As measured, Ca2Fe0.050Al0.050Si0.90O3.950 (β-Ca2SiO4 type) is found to have a unit cell of a = 5.502 Å, b = 6.753 Å, c = 9.344 Å.